Values from experiment

Task: give the experimental result for Co (approximate).
Answer: melting point 1485 °C